Take the forbidden gap of SrBi₂Ta₂O₉ to be about 4.0 eV. How wide is the forbidden gap in RbNdTa₂O₇? It's about 4.54 eV.